Experimental results

Measurements on CsCuZnS2 (tetragonal) yield a melting point of 985 °C.

Measurements on As2O3 (Fd-3m, arsenolite (cubic), metastable phase) yield a melting point of 278 °C.

Measurements on HfBe5 (incongruent) yield a melting point of 1585 °C.

By experiment, one obtains for ZnS (P63mc, wurtzite, under 50 atm) a melting point of 1700 °C.

Measurements on MgO (Fm-3m, periclase, approximate value) yield a melting point of 2800 °C.

Measurements on Cr2N yield a melting point of 1590 °C.

By experiment, one obtains for TaC (approximate) a melting point of 4000 °C.

Measurements on W (α) yield a melting point of 3410 °C.

Measurements on LiPr(SO4)2 (incongruent) yield a melting point of 720 °C.

Measurements on Nb4Si (incongruent (peritectic)) yield a melting point of 1950 °C.

By experiment, one obtains for KF(H2O)4 a melting point of 18.7 °C.

Measurements on Pb (Fm-3m, fcc) yield a melting point of 327 °C.

By experiment, one obtains for NbO a melting point of 1935 °C.

By experiment, one obtains for La2O3 a melting point of 2250 °C.

Measurements on Na2SiO3(H2O)9 yield a melting point of 40 °C.

Measurements on SnS0.5Se0.5 (minimum of solid solution series) yield a melting point of 853 °C.

By experiment, one obtains for Sb (gray) a melting point of 630.63 °C.

Measurements on KCrCl3 yield a melting point of 494 °C.

Measurements on CrAl7 (incongruent) yield a melting point of 790 °C.

By experiment, one obtains for Zr (β) a melting point of 1854.7 °C.

By experiment, one obtains for TlCl3 (melts with loss of chlorine) a melting point of 155 °C.

By experiment, one obtains for SiAs2 a melting point of 944 °C.

Measurements on Th7S12 (hexagonal) yield a melting point of 1770 °C.

By experiment, one obtains for Ag3Sn (ε, incongruent) a melting point of 480 °C.